[measured] Se (steel gray, specific gravity relative to water, 298 K): density = 4.8 g/cm³
[measured] Al2(OH)3PO4 (C2/m, augelite): density = 2.7 g/cm³
[measured] Pd0.5Ag0.5: density = 11 g/cm³
[measured] Pd17Se15 (palladseite, cubic): density = 8.3 g/cm³
[measured] TiS2 (hexagonal): density = 3.3 g/cm³
[measured] ErCl3(H2O)6: density = 2.6 g/cm³
[measured] Tl6SeI4: density = 7.4 g/cm³
[measured] Zn3N2 (Ia-3, cubic, calculated from unit cell): density = 6.4 g/cm³